Experimental results

| formula | melting point [°C], experimental |
|---|---|
| TaC | 3910 |
| CaTl | 970 |
| PdCl2 (rhombic) | 679 |
| KMg3BSi3O10F2 (boron phlogopite (mica), approximate composition) | 1150 |
| RbPbPSe4 | 597 |
| Sb (α-As type) | 630 |
| Li (Im-3m, bcc) | 180 |
| Ba (bcc) | 729 |
| Rb3ScF6 (cryolite type) | 1120 |
| BaB4O7 | 910 |
| YLiF4 (Nd-doped) | 825 |
| Sn (white, tetragonal) | 232 |
| Zr3Si2 (incongruent (peritectic)) | 2220 |
| LiSrAlF6 (P-31c, lightly Cr-doped) | 766 |
| (PNBr2)3 (orthorhombic) | 192 |
| TeCl4 | 224 |
| MgTi2O5 | 1670 |
| TiN | 2960 |
| Au0.899Pt0.101 (solidus) | 1100 |
| MgCl2(H2O)6 | 115 |
| NaHg4 (incongruent (peritectic)) | 159 |
| P4O10 (molecular) | 420 |
| UN (under 2.9 atm N2) | 2850 |
| CNCl | -5 |